Measured properties

Task: give the experimental result for HfO2.
Answer: static permittivity 23

Q: What static permittivity has been measured for PbZr0.53Ti0.47O3 (film, constant strain, single-crystal film on MgO, along c)?
A: 200.

Q: What static permittivity has been measured for SrLa2Mg2W2O12 (at microwave frequencies (GHz))?
A: 22.

Task: give the experimental result for TiO2 (P42/mnm, polycrystal, rutile, random crystal orientation).
Answer: static permittivity 114

Q: What static permittivity has been measured for FeCO3 (siderite, at about 100 MHz, in the basal plane)?
A: 7.9.

Task: give the experimental result for CdS (P63mc, wurtzite, 300 K).
Answer: static permittivity 8.6

Q: What static permittivity has been measured for Pb(In0.12Mg0.14Nb0.4Ti0.34)O3 (clamped (constant strain), eps33)?
A: 1000.

Task: give the experimental result for SiO2 (amorphous, fused quartz, microwave substrate).
Answer: static permittivity 3.8

Q: What static permittivity has been measured for ZnAl2O4 (ceramic, at microwave frequency)?
A: 8.5.

Task: give the experimental result for Bi2(Zn0.3333Nb0.6667)2O7 (Fd-3m, film, cubic pyrochlore, sol-gel film fired at 550 °C, weakly crystallized).
Answer: static permittivity 80

Task: give the experimental result for MgMoO4 (ceramic, at microwave frequency).
Answer: static permittivity 7.1

Q: What static permittivity has been measured for PbZr0.4Ti0.4Zn0.02613Ni0.00653Li0.0105Mn0.02Nb0.12315Sb0.01368O3 (ceramic, poled, along poling axis, constant stress)?
A: 739.

Task: give the experimental result for SiO2 (along c, 298 K).
Answer: static permittivity 4.6

Task: give the experimental result for Pb(Mg0.21667Nb0.43333Ti0.35)O3 (film, randomly oriented sol-gel film, at 10 kHz).
Answer: static permittivity 2900

Task: give the experimental result for LiIO3 (along c).
Answer: static permittivity 6.5

Task: give the experimental result for Al2O3 (R-3c, ceramic, corundum, microwave frequency, high purity, near theoretical density).
Answer: static permittivity 10